Experimental results

[experimental] InAs: piezoelectric coefficient e14 = -0.045 C/m²
[experimental] ZnTe (F-43m, zincblende): piezoelectric coefficient e14 = 0.028 C/m²
[experimental] SiO2 (quartz): piezoelectric coefficient e14 = 0.0406 C/m²
[experimental] InSb (F-43m, zincblende): piezoelectric coefficient e14 = -0.07 C/m²
[experimental] GaAs (300 K): piezoelectric coefficient e14 = -0.16 C/m²
[experimental] GaP (approximate, indirect measurement via resonance model): piezoelectric coefficient e14 = -0.1 C/m²
[experimental] CdTe (cubic, magnitude only): piezoelectric coefficient e14 = 0.034 C/m²
[experimental] TeO2 (tetragonal): piezoelectric coefficient e14 = 0.216 C/m²
[experimental] AlPO4 (berlinite): piezoelectric coefficient e14 = 0.12 C/m²
[experimental] Bi12GeO20 (300 K): piezoelectric coefficient e14 = 0.99 C/m²
[experimental] CdTe (F-43m, sphalerite): piezoelectric coefficient e14 = 0.034 C/m²
[experimental] La3Ga5SiO14 (langasite): piezoelectric coefficient e14 = 0.188 C/m²